Experimental results

- CaLa8Ti9O31 (ceramic, at 3.65 GHz): static permittivity (measured) 49
- NiK2(SO4)2(H2O)6 (monoclinic, static (infinite wavelength), along b): static permittivity (measured) 7.1